Laboratory data

- MgO (for Ba, 1273 to 1998 K): diffusion prefactor D0 (experimental) 0.07 cm²/s
- Fe (Fm-3m, fcc, for C): diffusion prefactor D0 (experimental) 0.12 cm²/s
- Fe (α, dilute, for N, 273 to 873 K): diffusion prefactor D0 (experimental) 0.0066 cm²/s
- Ni (dilute solute, chemical diffusion, for Al): diffusion prefactor D0 (experimental) 1.9 cm²/s
- BeO (in argon, for Be, 1773 to 2033 K): diffusion prefactor D0 (experimental) 0.0013 cm²/s
- Ar (solid, for Ar, 78 K): diffusion prefactor D0 (experimental) 350 cm²/s
- Fe (γ, chemical interdiffusion, 0-0.83 at% Mo, for Mo, 1423 to 1538 K): diffusion prefactor D0 (experimental) 0.068 cm²/s
- Au (for Au): diffusion prefactor D0 (experimental) 0.15 cm²/s
- H2 (solid, for H2): diffusion prefactor D0 (experimental) 0.0014 cm²/s
- Zr0.84Ca0.16O1.84 (Fm-3m, fluorite, for Zr, 1973 to 2423 K): diffusion prefactor D0 (experimental) 0.035 cm²/s
- Fe (α, chemical diffusion, 1.9-3.6 at.% Mo, for Mo, 1203 to 1533 K): diffusion prefactor D0 (experimental) 3.5 cm²/s
- Tl (cubic, for Tl): diffusion prefactor D0 (experimental) 0.7 cm²/s
- Zr0.9646Fe0.0354 (polycrystal, for Zr, 1188 to 1470 K): diffusion prefactor D0 (experimental) 0.0029 cm²/s
- Be (for Ag, in the basal plane, 929 to 1170 K): diffusion prefactor D0 (experimental) 1.8 cm²/s
- U (γ, for U, 1050 to 1300 K): diffusion prefactor D0 (experimental) 0.002 cm²/s
- InAs (for S): diffusion prefactor D0 (experimental) 6.8 cm²/s